Values from experiment

## NaPO3 (amorphous, at 589 nm, glass)
Measured results
refractive index: 1.485

## (NH4)2Ca(SO4)2(H2O) (at 589 nm, koktaite, middle principal value)
Measured results
refractive index: 1.532

## KCl (at 656.3 nm, sylvite, 291 K)
Measured results
refractive index: 1.4872

## Mg3B7O13Cl (at 589 nm, boracite, orthorhombic, middle principal value)
Measured results
refractive index: 1.66

## MgCO3 (at 589 nm, trigonal, lower of two listed values)
Measured results
refractive index: 1.51

## KFe(SO4)2(H2O)4 (at 589 nm, greatest principal value)
Measured results
refractive index: 1.629

## SiO2 (film, CVD from Si(OC2H5)4 at 700 C)
Measured results
refractive index: 1.46

## SiO2 (amorphous, at 589 nm, 291 K)
Measured results
refractive index: 1.4585

## Si (at 2600 nm)
Measured results
refractive index: 3.443

## CuSO4 (at 589 nm, least principal value, 298 K)
Measured results
refractive index: 1.724

## Al2O3 (film, nominal value for optical coatings)
Measured results
refractive index: 1.62

## CsCl (at 200 nm, cubic, 298 K)
Measured results
refractive index: 1.937

## Mg2P2O7 (P21/c, at 589 nm, monoclinic, least principal value)
Measured results
refractive index: 1.602

## CdCr2S4 (Fd-3m, at 1500 nm, spinel, 298 K)
Measured results
refractive index: 2.97

## RbHSO4 (at 589 nm, middle principal value)
Measured results
refractive index: 1.473

## KAl2(PO4)2OH(H2O)2 (at 589 nm, monoclinic, middle principal value)
Measured results
refractive index: 1.564

## GaAs (at 4000 nm)
Measured results
refractive index: 3.3246

## SiO (amorphous, at 632 nm, 298 K)
Measured results
refractive index: 2

## CaCO3 (Pnma, at 587.57 nm, aragonite, middle principal value, 493 K)
Measured results
refractive index: 1.6758

## Pt(NH3)2Cl2 (isomer with NH3 trans to NH3, greatest principal value)
Measured results
refractive index: 1.85

## Na2SbF5 (at 589 nm, greatest principal value)
Measured results
refractive index: 1.476

## Na3Mn(PO4)(CO3) (at 589 nm, sidorenkite, natural sample, about 0.89 Mn per formula, greatest principal value)
Measured results
refractive index: 1.585

## LiSiLaO4 (at 589 nm, in the basal plane)
Measured results
refractive index: 1.87

## NaAl3(PO4)2(OH)4 (P21/c, at 589 nm, brazilianite, greatest principal value)
Measured results
refractive index: 1.621

## Na3AlF6 (film, at 500 nm)
Measured results
refractive index: 1.35

## CaF2 (Fm-3m, at 1500 nm, fluorite)
Measured results
refractive index: 1.427

## Mn2AsO4OH (at 589 nm, least principal value)
Measured results
refractive index: 1.793

## PbSO4 (at 623.9 nm, anglesite, least principal value, 291 K)
Measured results
refractive index: 1.8735

## Ni(NH3)4(NO2)2 (least principal value)
Measured results
refractive index: 1.491

## CdTe (film, in the near infrared, evaporated film)
Measured results
refractive index: 3.05

## ZnS (at 10600 nm, Irtran-2 hot-pressed material)
Measured results
refractive index: 2.19

## Na0.8Ca0.2Al1.2Si2.8O8 (at 589 nm, oligoclase (plagioclase, triclinic), greatest principal value)
Measured results
refractive index: 1.546